W2C (anti-α-PbO2 type) | experimental | unit cell a = 4.72 Å, b = 6.03 Å, c = 5.18 Å
Al(OH)3 (bayerite) | experimental | unit cell a = 5.06 Å, b = 8.67 Å, c = 9.43 Å